Table 5. Bandgap of some solids
Material	E_g (eV)
LaNi12B6	0
LiAlB14	1.82